Q: What density has been measured for AlN (ceramic, sintered)?
A: 3.25 g/cm³.

Q: What density has been measured for Co3O4 (Fd-3m, spinel, theoretical full density)?
A: 6.05 g/cm³.

Q: What density has been measured for NiSe1.15 (orthorhombic superstructure of NiAs type, 293 K)?
A: 7.098 g/cm³.

Q: What density has been measured for Fe (100 K)?
A: 7.919 g/cm³.

Q: What density has been measured for CoAl?
A: 6.1 g/cm³.

Task: give the experimental result for Sr3Ce(PO4)(CO3)3 (daqingshanite-(Ce), trigonal, directly measured, natural mineral).
Answer: density 3.81 g/cm³

Q: What density has been measured for Be2B (cubic)?
A: 1.89 g/cm³.

Q: What density has been measured for Zn (hexagonal, 298 K)?
A: 7.135 g/cm³.